Reported measurements

formula & method & saturation moment per atom [μB] \\
\hline
Fe4N & experiment & 1.78 \\